Reported measurements

When BN (hexagonal, pyrolytic, at 4 to 4.8 GHz, in the basal plane, 298 K) is measured, the static permittivity is 5.12.
When KH2PO4 (tetragonal, point group -42m, unclamped, along c) is measured, the static permittivity is 21.
When RbHSO4 (epsilon33 component, at 100 kHz, 298 K) is measured, the static permittivity is 10.
Researchers measured Ba8Ta6Ni0.75Zn0.25O24 (ceramic, microwave frequency) and found that its static permittivity is 27.9.